HfW2O8 (cubic, 490 to 573 K) by measurement -> linear thermal expansion coefficient -5.1 10⁻⁶/K
Ta (298 K) by measurement -> linear thermal expansion coefficient 6 10⁻⁶/K
HfMnMo3O12 (orthorhombic, along c, 373 to 573 K) by measurement -> linear thermal expansion coefficient -4.42 10⁻⁶/K
Nb (291 K) by measurement -> linear thermal expansion coefficient 7.02 10⁻⁶/K